{"formula": "MgSiO3 (at 589 nm, clinoenstatite, middle principal value)", "source": "lab-measured", "refractive index": 1.7}
{"formula": "SiO2 (at 656 nm, quartz, along c, 298 K)", "source": "lab-measured", "refractive index": 1.6}
{"formula": "KAlSi3O8 (at 589 nm, orthoclase, natural yellow crystal, Madagascar, greatest principal value)", "source": "lab-measured", "refractive index": 1.5}
{"formula": "Ca2Y2Al4(SiO4)4O2(OH)2 (P21/c, at 589 nm, pilawite-(Y), natural mineral, least principal value)", "source": "lab-measured", "refractive index": 1.7}
{"formula": "Pt (at 7000 nm)", "source": "lab-measured", "refractive index": 9.8}
{"formula": "Sr5(PO4)3Cl (at 589 nm, along c)", "source": "lab-measured", "refractive index": 1.6}
{"formula": "BaB2O4 (at 632.8 nm, along c)", "source": "lab-measured", "refractive index": 1.6}
{"formula": "CaCO3 (R-3c, calcite, along c)", "source": "lab-measured", "refractive index": 1.5}